Bandgap
- Pb2NbO2(SeO3)2Cl: 3.67 eV
- Zn3Pb3TeV2O14: 3.68 eV